Reported measurements

[measured] ReSi1.75 (lattice part, n-type, 300 K): thermal conductivity = 5.5 W/(m K)
[measured] Al70Ni15Co15 (decagonal quasicrystal, along periodic axis, along c, 298 K): thermal conductivity = 15 W/(m K)
[measured] KGd(WO4)2 (along [001]): thermal conductivity = 3 W/(m K)
[measured] H2 (solid, para-hydrogen with 0.5% ortho, 4 K): thermal conductivity = 200 W/(m K)
[measured] KBr (299 K): thermal conductivity = 2.92 W/(m K)
[measured] Al (polycrystal, hard-drawn conductor wire): thermal conductivity = 230 W/(m K)
[measured] Al2O3 (α, dense, 298 K): thermal conductivity = 36 W/(m K)
[measured] HfC (273 K): thermal conductivity = 29.3 W/(m K)